Laboratory data

When Ba0.975La0.025TiO3 (ceramic, sol-gel, sintered at 1300 C for 3 h, nominal La content, Ti vacancies not in formula) is measured, the ferroelectric Curie temperature is 52 °C.